Experimental results

[lab-measured] Si (n-type, with CoSi2): Schottky barrier for electrons = 0.68 eV
[lab-measured] GaAs ((110) face, n-type, CE surface, with Au, 300 K): Schottky barrier for electrons = 0.98 eV
[lab-measured] GaN (1.5e+17 carriers per cm³, n-type, ideality factor 1.1, with Re): Schottky barrier for electrons = 0.82 eV
[lab-measured] PbO (n-type, with Pb, 300 K): Schottky barrier for electrons = 0.95 eV
[lab-measured] GaSb (vacuum cleaved, with Au, 300 K): Schottky barrier for electrons = 0.61 eV
[lab-measured] Ge (with Cu, 300 K): Schottky barrier for electrons = 0.52 eV
[lab-measured] GaP (n-type, with Cu, 300 K): Schottky barrier for electrons = 1.2 eV
[lab-measured] GaAs (electrodeposited Pt, interface probably oxide contaminated, with Pt): Schottky barrier for electrons = 0.89 eV
[lab-measured] Si (n-type, approximate value, with Co): Schottky barrier for electrons = 0.68 eV
[lab-measured] ZnSe (vacuum cleaved, with Cu, 300 K): Schottky barrier for electrons = 1.1 eV
[lab-measured] GaAs (vacuum cleaved, with Cu, 300 K): Schottky barrier for electrons = 0.82 eV
[lab-measured] Si ((100) face, collector diode of spin-valve transistor, with Cu, 290 K): Schottky barrier for electrons = 0.61 eV